Experimental results

[experimental] GaN (P63mc, wurtzite): zone-centre TO phonon = 69.4 meV
[experimental] PbSe: zone-centre TO phonon = 5.4 meV
[experimental] InP (F-43m, zincblende): zone-centre TO phonon = 37.9 meV
[experimental] InAs0.85Sb0.15 (polycrystal, TO1 mode, 300 K): zone-centre TO phonon = 28.5 meV